As measured, Pb (at 589.3 nm, 298 K) is found to have a refractive index of 2.01.
CaHAsO4 (at 589 nm, weilite, greatest principal value) was studied experimentally, and its refractive index equals 1.688.
As measured, LiNbO3 (at 4000 nm, along c, 298 K) is found to have a refractive index of 2.05.
SiO2 (amorphous, at 1e+06 nm, at 300 GHz, partly sample-dependent) was studied experimentally, and its refractive index equals 1.96.
As measured, CdSe (at 488 nm, in the basal plane) is found to have a refractive index of 2.793.
CsNd(SO4)2(H2O)4 (P21/c, at 435 nm, middle principal value) was studied experimentally, and its refractive index equals 1.548.
As measured, K2S2O6 (at 486 nm, in the basal plane) is found to have a refractive index of 1.4595.
As measured, GaN (at 400 nm) is found to have a refractive index of 2.6.